The forbidden gap of In₂Mo₁₅Se₁₉ is 0 eV, as it is metallic. YbMo₆Se₈ has no forbidden gap: it is a metal.